Measured properties

Co (973 K) by measurement -> Young's modulus 166.71 GPa